Reported measurements

Measurements on CaTiSiO5 (at 589 nm, sphene, greatest principal value) yield a refractive index of 2.03.